- NdCo12B6 (R-3m, SrNi12B6 type): magnetic order (measured) ferromagnetic
- Fe3O4 (lodestone): magnetic order (measured) ferrimagnetic